Values from experiment

[experimental] NaAlSi2O6(H2O) (analcime, 298 K): heat capacity = 209.9 J/(mol K)